Band gap
- Cu₃HoS₃: 1.65 eV
- Li₂CdGeS₄: 3.15 eV